Laboratory data

SiC (ceramic, alpha, sintered, 298 K) by measurement -> thermal conductivity 87 W/(m K)
H2 (solid, para with 0.5% ortho, 4 K) by measurement -> thermal conductivity 200 W/(m K)
W (bcc) by measurement -> thermal conductivity 174 W/(m K)
Cd3As2 (lattice part, approximate, 300 K) by measurement -> thermal conductivity 1 W/(m K)
LiCaAlF6 (Ce- or Cr-doped laser crystal, along a, 298 K) by measurement -> thermal conductivity 4.6 W/(m K)
Fe (173 K) by measurement -> thermal conductivity 99 W/(m K)
Sn (373 K) by measurement -> thermal conductivity 63 W/(m K)
SiO2 (amorphous, fused quartz, 600 K) by measurement -> thermal conductivity 1.8 W/(m K)